compound	bulk modulus (lab-measured) [GPa]
TiBe12	123
Ni (isothermal)	183
CaMg0.3Fe0.7(CO3)2 (ankerite)	91
Cd (hexagonal, Reuss value from single-crystal elastic constants, 80 K)	52.3
YBa2Cu4O8 (powder)	118
KCl (polycrystal, cubic, 293 K)	18
SmS (Fm-3m, cubic)	47
PbTe (Fm-3m, rock salt, from stiffness constants)	40.85